Q: What unit cell has been measured for Li2MnSiO4 (Pmn2_1)?
A: a = 6.31 Å, b = 5.38 Å, c = 4.97 Å.

Task: give the experimental result for CuInSnSe4 (tetragonal).
Answer: unit cell c = 11.4 Å

Task: give the experimental result for Nb3Co2Si (Fd-3m, eta (unfilled Ti2Ni type)).
Answer: unit cell a = 11.2 Å

Q: What unit cell has been measured for CaMnF5?
A: a = 8.94 Å, b = 6.37 Å, c = 7.83 Å.